Measured properties

- Nd2Fe11.96Si2.04B (P42/mnm, 4f site, for Nd, 8 K): ordered moment (experimental) 1.8 μB
- CrSb (P63/mmc, NiAs type, for Cr): ordered moment (experimental) 2.8 μB
- CeInAg2 (Fm-3m, L21 Heusler, for Ce, 2 K): ordered moment (experimental) 0.95 μB
- SrTb2O4 (maximum of amplitude-modulated incommensurate order, one Tb site only, moment in bc plane, for Tb, 0.5 K): ordered moment (experimental) 1.92 μB